Experimental results

formula, source, thermal conductivity [W/(m K)]
Ag (293 K), experimental, 426
"C (ceramic, graphite, corrected to zero porosity, 373 K)", experimental, 177.9
Mg0.167Ni0.167Cu0.167Co0.167Zn0.167Ge0.167O, experimental, 1.6
"Y3Al5O12 (garnet, Cr-doped laser crystal)", experimental, 12.13
"Ti2AlN (211 MAX phase, sample b, 298 K)", experimental, 34
"PbTe (lattice part, extrapolated to zero electrical conductivity)", experimental, 2.2
"BeO (ceramic, α, ~99% BeO, 3.008 g/cm3, 293 K)", experimental, 197
"AlN (ceramic, commercial substrate, grade D)", experimental, 200
"ZrO2 (ceramic, rough guide value, 373 K)", experimental, 2
"Ti (alpha, hexagonal, commercially pure, 298 K)", experimental, 17
TaBe12 (1755 K), experimental, 37.5
"Al2O3 (R-3c, α, 1573 K)", experimental, 5.9
"NaCl (polycrystal, rock salt pressed at 8000 atm, 273 K)", experimental, 6.3
Pd (100 K), experimental, 76
"Ta (polycrystal, 99.96% purity, 373 K)", experimental, 54.5
"Yb2Zr2O7 (Fm-3m, ceramic, fluorite, 1073 K)", experimental, 1.58